Values from experiment

compound, source, formation enthalpy [kJ/mol]
"MgBr2 (hexagonal, 298 K)", experimental, -524.3
ZrF4(H2O) (298 K), experimental, -2225
"AlO(OH) (boehmite, recommended value, 298 K)", experimental, -996.1
UBrCl3 (298.15 K), experimental, -967.3